Measured properties

| formula | band gap [eV], measured |
|---|---|
| Si (77 K) | 1.15 |
| SnCl2 | 3.9 |
| PbSe (Fm-3m, halite, 0 K) | 0.16 |
| SnSe (Pnma, indirect) | 0.9 |
| GaP (F-43m, zincblende, 0 K) | 2.4 |
| C (diamond, indirect) | 5.45 |
| GaN (P63mc, film, wurtzite, direct, 4 K) | 3.5 |
| SiC (P63mc, 4H) | 3.27 |
| ZrW2O8 (powder) | 4.0 |
| Cu2CdGeSe4 (I-42m, α, stannite type) | 1.29 |
| PbSe (lightly doped, 300 K) | 0.3 |
| ZnS (F-43m, cubic) | 3.8 |
| GaAs (Varshni fit value at 0 K, 0 K) | 1.52 |
| PrScO3 | 4.74 |
| In0.13Ga0.87As0.74P0.26 (film) | 1.58 |
| Zn0.93Cd0.07O (P63mc, film, wurtzite) | 3.0 |